Reported measurements

Q: What pressure derivative of the bulk modulus has been measured for Al2O3 (ceramic, adiabatic, Birch-Murnaghan fit, initial density 3.829 g/cm3)?
A: 4.11.

Task: give the experimental result for SiO2 (amorphous, isothermal derivative of adiabatic modulus, 298 K).
Answer: pressure derivative of the bulk modulus -6.15

Task: give the experimental result for CuGaS2 (gallite).
Answer: pressure derivative of the bulk modulus 6.5

Q: What pressure derivative of the bulk modulus has been measured for Nb?
A: 4.03.

Task: give the experimental result for RbBr (Fm-3m, rock salt, adiabatic modulus, isothermal pressure derivative, 295 K).
Answer: pressure derivative of the bulk modulus 5.45

Task: give the experimental result for Fe3O4 (Fd-3m, powder, spinel, isothermal, 3rd-order Birch-Murnaghan fit, 298 K).
Answer: pressure derivative of the bulk modulus 4.5

Task: give the experimental result for CuLaO2 (R-3m, powder, delafossite, 3rd-order Birch-Murnaghan fit, 298 K).
Answer: pressure derivative of the bulk modulus 4.8

Q: What pressure derivative of the bulk modulus has been measured for Ba8Si46 (Pm-3n, Type I clathrate, finite strain F-f fit, ethanol-methanol pressure medium)?
A: 8.

Q: What pressure derivative of the bulk modulus has been measured for Ar (solid, 77 K)?
A: 7.8.

Task: give the experimental result for CdTiO3.
Answer: pressure derivative of the bulk modulus 6.4

Task: give the experimental result for ZnO (P63mc, zincite, adiabatic bulk modulus, isothermal pressure derivative).
Answer: pressure derivative of the bulk modulus 4.78

Task: give the experimental result for NaBr (Fm-3m, NaCl structure, Murnaghan fit to 45 kbar).
Answer: pressure derivative of the bulk modulus 4.19

Task: give the experimental result for Fe (bcc).
Answer: pressure derivative of the bulk modulus 5

Task: give the experimental result for Au.
Answer: pressure derivative of the bulk modulus 5.5

Q: What pressure derivative of the bulk modulus has been measured for Ta (isothermal)?
A: 3.7.

Task: give the experimental result for NaF (villiaumite, isothermal).
Answer: pressure derivative of the bulk modulus 5.2